Values from experiment

composition	Vickers hardness (lab-measured) [kgf/mm²]
SiC (ceramic)	2460
Mo (polycrystal, high-voltage e-beam melted ingot; 30 ppm O, 0.4 ppm H)	151
Fe0.879Si0.121 (6.5 wt% Si)	395
Pd (99.99% pure, vacuum annealed 3 h at 1300 C, 293 K)	47
Al (99.5% purity, annealed)	20
Ti0.882Al0.118 (as-cast, single grain of hard orientation, nominal 7 wt% Al)	308
Ba8Ag3.4Ge41.5 (Pm-3n, clathrate-I)	456
Ti70Nb15Si15 (amorphous, melt-quenched ribbon, 100 g load)	560
C (amorphous, vitreous (glassy) carbon, heat-treated to 3000 C, density 1.42 g/cm3 with closed nanopores, 298 K)	230
TiRh3 (approximate, 1200 K)	140
Cr3C2 (load 0.05 kgf)	2280
Ag (electrolytically polished)	26